Laboratory data

[lab-measured] CuPbBi7S12 (orthorhombic, calculated from X-ray cell): density = 6.9 g/cm³
[lab-measured] Al2O3 (hexagonal, whisker): density = 4 g/cm³
[lab-measured] NaSc(WO4)2: density = 6.3 g/cm³
[lab-measured] RbEuSiS4 (orthorhombic): density = 3.6 g/cm³